Cs3TbF7 (cubic, for Tb) by measurement -> effective paramagnetic moment 7.4 μB
Pr0.2Dy0.8Al2 (average over both rare earths) by measurement -> effective paramagnetic moment 9.52 μB
NdOs4P12 (Im-3, filled skutterudite, for Nd) by measurement -> effective paramagnetic moment 3.03 μB
Cu0.99753Mn0.00247 (annealed, quenched-melt ingot, for Mn) by measurement -> effective paramagnetic moment 5 μB